compound, source, cohesive energy [kJ/mol]
V (standard enthalpy of atomization), measured, 502
"Pr (α, hexagonal, enthalpy of sublimation)", measured, 356
La (standard enthalpy of atomisation), measured, 435
"W (Im-3m, bcc)", measured, 836
"B (enthalpy of atomization at 298.15 K, 298.15 K)", measured, 563
"Zr (enthalpy of sublimation at 298 K, 298 K)", measured, 601
Al (standard enthalpy of sublimation to atoms), measured, 326
W (standard enthalpy of atomization), measured, 860
"P (white, atomisation enthalpy at 298 K, 298 K)", measured, 316
"C (Fd-3m, diamond, heat of sublimation)", measured, 713
Tb (heat of sublimation), measured, 393
"Sr (sublimation enthalpy to atoms at 298 K, 298 K)", measured, 164
"Be (standard enthalpy of atomization at 298 K, 298 K)", measured, 321
Si (0 K), measured, 451
"Au (sublimation enthalpy to monatomic gas at 298 K, 298 K)", measured, 366
B (enthalpy of atomization), measured, 562
"Sr (Fm-3m, fcc, sublimation enthalpy)", measured, 165
"AlF3 (enthalpy of atomisation at 298 K, 298.15 K)", measured, 2070
"Nb (Im-3m, A2 (bcc), enthalpy of sublimation at 298 K, 298 K)", measured, 722
Pa (enthalpy of atomisation), measured, 570
"Tl (enthalpy of atomization from standard state, 298 K)", measured, 182
Zn (heat of atomization), measured, 131
"Tb (enthalpy of atomisation at 298.15 K, 298.15 K)", measured, 389
"Ge (sublimation enthalpy at 298 K, 298 K)", measured, 384